Values from experiment

| formula | formation enthalpy [kJ/mol], measured |
|---|---|
| Ca9.65(PO4)5.02(CO3)0.98F2.27 (apatite, 298.15 K) | -13000 |
| U3O8 (alpha, 298 K) | -3570 |
| Zr5Si3 (298 K) | -576 |
| ZrO2 (298.15 K) | -1100 |
| Be2C (298 K) | -117 |
| NaBrO3 (298 K) | -334 |
| U3Si5 (298 K) | -355 |
| V2O3 (298 K) | -1240 |
| NH4NO3 (solid, 298 K) | -366 |
| SiC (β, cubic, 298 K) | -65 |
| Cu2Te (hexagonal, 298 K) | -42 |
| AlH3 | -11 |